composition	band gap (experimental) [eV]
HgTe (zero-gap material)	0.0
PbTe	0.34
Bi3TiNbO9 (undoped)	3.1
InAs (zincblende, 300 K)	0.36
Si (indirect, 300 K)	1.12
YVO4 (host lattice of Eu-doped phosphor)	3.7
CdTe (F-43m, zincblende)	1.61
Cu2Se (direct, 298 K)	1.2
NaI (host of Tl-doped phosphor)	5.9
Sb2S3 (direct)	1.78
Ir3Si5 (direct, optical)	1.2
Hg0.7Cd0.3Te	0.25
Zn3As2 (lightly doped, 300 K)	0.9
GaAs0.85Sb0.15 (film, liquid-phase epitaxy, photoemission, 300 K)	1.18
C (indirect)	5.47
ZnS (F-43m, zinc blende)	3.85